{"formula": "FeZn13 (ζ, for Fe)", "source": "experimental", "quadrupole splitting [mm/s]": 0.15}
{"formula": "Fe2O3 (R-3c, powder, hematite, magnetically split sextet, for Fe, 298 K)", "source": "experimental", "quadrupole splitting [mm/s]": 0.2}
{"formula": "GdFe3 (R-3m, PuNi3 type, h2 site, for Fe, 4.2 K)", "source": "experimental", "quadrupole splitting [mm/s]": 0.27}
{"formula": "Fe0.05Ta0.95S2 (P-3m1, powder, 1T, for Fe, 298 K)", "source": "experimental", "quadrupole splitting [mm/s]": 0.56}
{"formula": "(NH4)2FeF5(H2O) (powder, for Fe, 77 K)", "source": "experimental", "quadrupole splitting [mm/s]": 0.42}
{"formula": "MgF2 (dilute 57Fe impurity in host, for Fe, 295 K)", "source": "experimental", "quadrupole splitting [mm/s]": 2.83}
{"formula": "Fe2Br2(NO)4 (for Fe, 80 K)", "source": "experimental", "quadrupole splitting [mm/s]": 1.76}
{"formula": "FeSi2 (β, second of two Fe sites, for Fe)", "source": "experimental", "quadrupole splitting [mm/s]": 0.44}
{"formula": "FeAsS (arsenopyrite, main Fe site with 3S3As ligands, natural mineral, multi-doublet fit, for Fe)", "source": "experimental", "quadrupole splitting [mm/s]": 1.08}
{"formula": "BaFe10Mn2O19 (hexaferrite, 12k site, for Fe, 80 K)", "source": "experimental", "quadrupole splitting [mm/s]": 0.33}
{"formula": "SnF2 (powder, for Sn, 298 K)", "source": "experimental", "quadrupole splitting [mm/s]": 1.56}
{"formula": "Fe4C (Fe4N type, cube-face Fe site; ordered regions in aged martensite, for Fe, 80 K)", "source": "experimental", "quadrupole splitting [mm/s]": 0.011}